Experiment gives W (bcc, 298 K) a Poisson's ratio of 0.27.

Experiment gives Fe0.92O (Fm-3m, rock salt, Hill average of single-crystal constants, 298 K) a Poisson's ratio of 0.383.

Experiment gives ZnO (P63mc, wurtzite, average computed from measured stiffnesses) a Poisson's ratio of 0.353.

Experiment gives NaI (polycrystal, cubic, polycrystal average from single-crystal data, 293 K) a Poisson's ratio of 0.27.

Experiment gives BeO (polycrystal, 298 K) a Poisson's ratio of 0.205.

Experiment gives Sc (P63/mmc, polycrystal, hcp) a Poisson's ratio of 0.31.

Experiments find that Cu (Fm-3m, fcc, Hill average from measured single-crystal constants, 4.2 K) has a Poisson's ratio of 0.34.

Experiments find that SiO2 (amorphous, fused silica optical fiber) has a Poisson's ratio of 0.17.